{"formula": "LiNO3 (298 K)", "source": "experimental", "standard entropy [cal/(mol K)]": 23}
{"formula": "Ca(OH)2 (CdI2 type, 298 K)", "source": "experimental", "standard entropy [cal/(mol K)]": 19.93}
{"formula": "CaSO4(H2O)0.5 (alpha, 298 K)", "source": "experimental", "standard entropy [cal/(mol K)]": 31.2}
{"formula": "Na2SO4(H2O)10 (298 K)", "source": "experimental", "standard entropy [cal/(mol K)]": 141.7}
{"formula": "Pb (298 K)", "source": "experimental", "standard entropy [cal/(mol K)]": 15.51}
{"formula": "Fe0.95O (wüstite, 298 K)", "source": "experimental", "standard entropy [cal/(mol K)]": 12.9}
{"formula": "Cd(OH)2 (298.1 K)", "source": "experimental", "standard entropy [cal/(mol K)]": 21}
{"formula": "Sb (298 K)", "source": "experimental", "standard entropy [cal/(mol K)]": 10.8}
{"formula": "Al(NO3)3(H2O)6 (298 K)", "source": "experimental", "standard entropy [cal/(mol K)]": 111.8}
{"formula": "Bi2Te3 (rhombohedral, 298 K)", "source": "experimental", "standard entropy [cal/(mol K)]": 62.4}
{"formula": "SiC (F-43m, β, cubic, 298 K)", "source": "experimental", "standard entropy [cal/(mol K)]": 3.97}
{"formula": "KMg3(AlSi3O10)(OH)2 (phlogopite, 298 K)", "source": "experimental", "standard entropy [cal/(mol K)]": 76.1}